Measured properties

In the laboratory, Ge40S60 (amorphous, film, at 632.8 nm, after halogen lamp exposure) shows a refractive index of 2.524.
According to lab measurements, LiF (at 8000 nm) has a refractive index of 1.2.
In the laboratory, CaS2O6(H2O)4 (at 486 nm, rhombohedral, along c) shows a refractive index of 1.5467.
In the laboratory, Si (at 405 nm) shows a refractive index of 5.424.
In the laboratory, Al2O3 (sapphire, 0.1 at.% Ti-doped, in the basal plane, 298 K) shows a refractive index of 1.763.
In the laboratory, Sb2O3 (film, at 550 nm) shows a refractive index of 2.05.
According to lab measurements, EuTe (at 589 nm) has a refractive index of 2.7.
According to lab measurements, ZnS (Ag-doped scintillator, emission peak 450 nm) has a refractive index of 2.36.
According to lab measurements, Be3Al2Si6O18 (at 589 nm, beryl) has a refractive index of 1.58.
In the laboratory, AlF3(H2O)3 (P4/n, at 589 nm, rosenbergite, along c) shows a refractive index of 1.403.
In the laboratory, LiB3O5 (at 532 nm, least principal value, 293 K) shows a refractive index of 1.578.
According to lab measurements, Ca5Pb9MnSi9O33 (at 589 nm, ganomalite, along c) has a refractive index of 1.945.